## LiCu2O2 (orthorhombic, magnetically induced, below ferroelectric transition)
Measured results
spontaneous polarisation: 0.0008 μC/cm²

## KNbO3 (at the Curie point, 708 K)
Measured results
spontaneous polarisation: 26 μC/cm²

## K8Sr42Nb108O316 (295 K)
Measured results
spontaneous polarisation: 24 μC/cm²

## Pb0.92La0.08(Zr0.65Ti0.35)0.98O3 (298 K)
Measured results
spontaneous polarisation: 32 μC/cm²